Laboratory data

Zn (initial density of shock samples) was studied experimentally, and its density equals 7.14 g/cm³.

As measured, FeAsS (arsenopyrite, from specific gravity) is found to have a density of 6.07 g/cm³.

As measured, InSb (F-43m, zincblende, solid at the melting point, 809 K) is found to have a density of 5.76 g/cm³.

ThSi (orthorhombic, theoretical (X-ray) density) was studied experimentally, and its density equals 8.92 g/cm³.

As measured, GdCl3(H2O)6 is found to have a density of 2.477 g/cm³.

As measured, PbS (galena, natural mineral, specific gravity, 1.86% Sb) is found to have a density of 7.49 g/cm³.

As measured, Th(NH)2 (R-3m, powder) is found to have a density of 7.01 g/cm³.

CuSeO3(H2O)2 (P212121, chalcomenite) was studied experimentally, and its density equals 3.346 g/cm³.

As measured, Sr2TbSbO6 (tetragonal) is found to have a density of 6.48 g/cm³.

As measured, Te is found to have a density of 6.1 g/cm³.

As measured, Fe3Si2O8 (P21/c, laihunite) is found to have a density of 4.09 g/cm³.

As measured, NaAlSi3O8 (albite) is found to have a density of 2.605 g/cm³.

As measured, CsI (Tl-doped) is found to have a density of 4.53 g/cm³.

BaF2 (195 K) was studied experimentally, and its density equals 4.912 g/cm³.

Cr2B (orthorhombic, theoretical density) was studied experimentally, and its density equals 6.58 g/cm³.

As measured, CaSn(BO3)2 (R-3, nordenskioldine, dolomite type, measured specific gravity) is found to have a density of 4.2 g/cm³.

As measured, K2CrO4 (β, hexagonal, 978 K) is found to have a density of 2.408 g/cm³.

In5Sn0.5S7 (monoclinic) was studied experimentally, and its density equals 4.89 g/cm³.

Pb2Cu5(UO2)2(SeO3)6(OH)6(H2O)2 (demesmaekerite) was studied experimentally, and its density equals 5.28 g/cm³.

As measured, Na2SeO4 (orthorhombic) is found to have a density of 3.21 g/cm³.

As measured, WCl4 (C2/m) is found to have a density of 4.624 g/cm³.

Yb (Fm-3m, fcc, calculated from cell dimensions) was studied experimentally, and its density equals 7.01 g/cm³.

As measured, FeSbS (P21/c, gudmundite, measured on natural mineral) is found to have a density of 6.72 g/cm³.

Fe (polycrystal, ingot iron, 99.9% plus) was studied experimentally, and its density equals 7.86 g/cm³.